Measured properties

Tl2SnTe5 (tetragonal, directly measured density) was studied experimentally, and its density equals 7.54 g/cm³.
As measured, Y (293 K) is found to have a density of 4.468 g/cm³.
KCuO (KAgO type, X-ray density) was studied experimentally, and its density equals 3.32 g/cm³.
As measured, Cs4SnS4(H2O)3 (orthorhombic, calculated from lattice parameters) is found to have a density of 3.556 g/cm³.